formula & method & heat of fusion [kJ/mol] \\
\hline
NaCN & experiment & 18 \\